{"formula": "HfC (300 to 473 K)", "source": "experimental", "linear thermal expansion coefficient [10⁻⁶/K]": 6}
{"formula": "La0.8Sr0.2MnO3 (perovskite, oxygen-deficient, O3-delta)", "source": "experimental", "linear thermal expansion coefficient [10⁻⁶/K]": 12}
{"formula": "U (298 K)", "source": "experimental", "linear thermal expansion coefficient [10⁻⁶/K]": 12}
{"formula": "Be (873 K)", "source": "experimental", "linear thermal expansion coefficient [10⁻⁶/K]": 18.4}
{"formula": "KH2AsO4 (KDP type, along c, 223 to 323 K)", "source": "experimental", "linear thermal expansion coefficient [10⁻⁶/K]": 47.1}
{"formula": "RbTiOPO4 (orthorhombic, along a)", "source": "experimental", "linear thermal expansion coefficient [10⁻⁶/K]": 10.1}
{"formula": "KMnF3 (cubic, from smoothed lattice parameters, 293.1 K)", "source": "experimental", "linear thermal expansion coefficient [10⁻⁶/K]": 14.9}
{"formula": "NaCl (mean from 0 C up to high temperature, below melting)", "source": "experimental", "linear thermal expansion coefficient [10⁻⁶/K]": 40}
{"formula": "Zr (294 to 373 K)", "source": "experimental", "linear thermal expansion coefficient [10⁻⁶/K]": 5.22}
{"formula": "TaC0.91 (298 to 1273 K)", "source": "experimental", "linear thermal expansion coefficient [10⁻⁶/K]": 6.77}
{"formula": "AlPO4 (powder, AlPO4-17, anhydrous microporous framework, mean linear value from cell volume, 18 to 300 K)", "source": "experimental", "linear thermal expansion coefficient [10⁻⁶/K]": -11.7}
{"formula": "Zr (in the basal plane, 673 K)", "source": "experimental", "linear thermal expansion coefficient [10⁻⁶/K]": 6.489}
{"formula": "Be3Al2Si6O18 (beryl (emerald), in the basal plane, 273 to 358 K)", "source": "experimental", "linear thermal expansion coefficient [10⁻⁶/K]": 1}
{"formula": "Fe (α, 573 to 673 K)", "source": "experimental", "linear thermal expansion coefficient [10⁻⁶/K]": 14.5}
{"formula": "Nb (polycrystal, annealed, 296 K)", "source": "experimental", "linear thermal expansion coefficient [10⁻⁶/K]": 7.2}
{"formula": "Zr (along c, 293 K)", "source": "experimental", "linear thermal expansion coefficient [10⁻⁶/K]": 6.389}
{"formula": "BeAl2O4 (chrysoberyl, along a, 298 K)", "source": "experimental", "linear thermal expansion coefficient [10⁻⁶/K]": 5.92}
{"formula": "Nd0.75Sr0.25MnO3", "source": "experimental", "linear thermal expansion coefficient [10⁻⁶/K]": 10.7}
{"formula": "Ca5(PO4)3F", "source": "experimental", "linear thermal expansion coefficient [10⁻⁶/K]": 10}
{"formula": "BaZr0.3Ce0.5Y0.2O3 (perovskite, oxygen-deficient (O3-delta), in air, 873 to 1173 K)", "source": "experimental", "linear thermal expansion coefficient [10⁻⁶/K]": 10.8}
{"formula": "Ti", "source": "experimental", "linear thermal expansion coefficient [10⁻⁶/K]": 9.8}
{"formula": "U (α (orthorhombic), along [001], 298 to 923 K)", "source": "experimental", "linear thermal expansion coefficient [10⁻⁶/K]": 34.2}
{"formula": "La0.9Fe4Sb12 (Im-3, skutterudite, 100 to 300 K)", "source": "experimental", "linear thermal expansion coefficient [10⁻⁶/K]": 11.7}
{"formula": "Ag (temperature range not stated; applied to cooling from 730 to 230 C)", "source": "experimental", "linear thermal expansion coefficient [10⁻⁶/K]": 20.5}